- Lu2O3 (Ia-3, C-type, 298 K): formation enthalpy (measured) -1878.2 kJ/mol